The band gap is 0 eV for LaPd₂Sb₂ and 0 eV for LaSi₁₀.